Sr₂FeNbO₆ is known to have a band gap of 2.06 eV. The conduction band of CuNbO₃ (monoclinic) lies about 2.0 eV above its valence band. Nb0.875Ti0.125 has no band gap: it is a metal. NbBe₁₂ is a metallic conductor, and has no band gap.